Experiments find that Cu2O (Pn-3m, cuprite, 298 K) has a density of 6.1 g/cm³.
Experiments find that CaF2 (Eu-activated scintillator) has a density of 3.2 g/cm³.